## Cr5Si3 (film, at 1549.8 nm, polycrystalline film)
Experimental results
refractive index: 2.679

## ZnCl2
Experimental results
refractive index: 1.68

## Fe0.55Cu0.45SO4(H2O)5 (P-1, at 589 nm, siderotil, greatest principal value)
Experimental results
refractive index: 1.535

## BaAl2(OH)4(CO3)2(H2O)3 (at 589 nm, middle principal value)
Experimental results
refractive index: 1.594